Experimental results

## RbH2AsO4 (at 750 nm, along c)
Measured results
refractive index: 1.5184

## CaMg(CO3)2 (at 589 nm, dolomite, greatest principal value)
Measured results
refractive index: 1.679